Values from experiment

Mn0.3Zn0.3Fe2.4O4 (Fd-3m, film, spinel, LPE film, nominal composition, approximate) | measured | Curie temperature 430 °C
Mn0.25Ni0.25Al0.50 (Pm-3m, kappa phase (CsCl type)) | measured | Curie temperature 151 °C
NiFe2O4 (Fd-3m, spinel) | measured | Curie temperature 595 °C
Co0.913Ti0.087 (α) | measured | Curie temperature 890 °C
MgFe2O4 (spinel, 0.16 Mg on A sites) | measured | Curie temperature 372 °C
Fe0.65Ni0.35 (approximate, 36 wt% Ni) | measured | Curie temperature 230 °C
Ni49.0Mn30.9Ga20.1 | measured | Curie temperature 101 °C
CrO2 (P42/mnm, powder, rutile, typical value for magnetic recording particles, possibly lightly doped) | measured | Curie temperature 125 °C